Experimental results

formula & method & cohesive energy [kJ/mol] \\
\hline
Al2O3 (enthalpy of atomisation at 298.15 K, 298 K) & experiment & 3080 \\
Sm (heat of sublimation at 25 C, 298 K) & experiment & 207 \\
Te (enthalpy of formation of gaseous atoms at 298 K, 298 K) & experiment & 216 \\
Al (standard enthalpy of atomisation) & experiment & 324 \\